Measurements on Er2(SO4)3(H2O)8 yield a density of 3.2 g/cm³.
Measurements on Cd2InSbO6 (rhombohedral Mg3TeO6 type) yield a density of 7 g/cm³.
By experiment, one obtains for Th(NO3)4(HNO3)2(H2O)3 (monoclinic) a density of 2.5 g/cm³.
Measurements on FeWO4 (ferberite, natural mineral) yield a density of 7.5 g/cm³.
Measurements on Cl2 (orthorhombic) yield a density of 2.1 g/cm³.
By experiment, one obtains for Al2Mn(SO4)4(H2O)22 (298 K) a density of 1.7 g/cm³.
Measurements on Cu2O (cuprite, specific gravity of mineral) yield a density of 6.1 g/cm³.
By experiment, one obtains for Sr4OBr6 (hexagonal, X-ray density) a density of 4.5 g/cm³.
Measurements on Os (293 K) yield a density of 22 g/cm³.
By experiment, one obtains for CaSiO3 (wollastonite, triclinic) a density of 2.9 g/cm³.
By experiment, one obtains for PbCuAsS3 (Pmmn, seligmannite, specific gravity, natural crystal from Binnental) a density of 5.4 g/cm³.
Measurements on Ca3Al7(SiO4)3(PO4)4(OH)3(H2O)16.5 (perhamite, hexagonal) yield a density of 2.6 g/cm³.
By experiment, one obtains for KAlSi3O8 (sanidine) a density of 2.5 g/cm³.
Measurements on Sb2Se3 (orthorhombic, 298 K) yield a density of 5.8 g/cm³.
By experiment, one obtains for Al (300 K) a density of 2.7 g/cm³.
Measurements on Pb9Sb10S23ClO0.5 (pillaite, calculated from X-ray cell) yield a density of 5.9 g/cm³.
Measurements on BaCo2Fe16O27 (W-type) yield a density of 5.3 g/cm³.
By experiment, one obtains for TiAl (P4/mmm, L1_0) a density of 3.8 g/cm³.
Measurements on CdPr2S4 (I-43d, Th3P4 type, directly measured) yield a density of 5.3 g/cm³.
Measurements on Al2SiO5 (Pnma, sillimanite, specific gravity of natural mineral) yield a density of 3.2 g/cm³.
Measurements on Pb2(SO4)O (lanarkite, printed as specific gravity) yield a density of 6.9 g/cm³.
Measurements on Mg6Al2(OH)16CO3(H2O)4 (manasseite, calculated from X-ray cell) yield a density of 2 g/cm³.
By experiment, one obtains for B(OH)3 (sassolite) a density of 1.5 g/cm³.
Measurements on Co (ε, 298 K) yield a density of 8.9 g/cm³.
Measurements on Fe(NO3)3(H2O)9 (P21/c) yield a density of 1.8 g/cm³.
Measurements on Pt (Fm-3m, fcc, 298 K) yield a density of 21 g/cm³.
By experiment, one obtains for Ca0.4Sr0.6Fe11.7La0.3O19 (P63/mmc, ceramic, magnetoplumbite) a density of 5.1 g/cm³.
Measurements on Mg6(Si8O20)(OH)4 (talc, specific gravity of mineral) yield a density of 2.8 g/cm³.
Measurements on CdS (F-43m, zinc blende) yield a density of 4.8 g/cm³.
Measurements on (NH4)2SiF6 (P-3m1, bararite, calculated from the X-ray cell) yield a density of 2.1 g/cm³.
By experiment, one obtains for Fe2SiO4 (fayalite, 298 K) a density of 4.4 g/cm³.
Measurements on Nb (fibre or wire) yield a density of 8.6 g/cm³.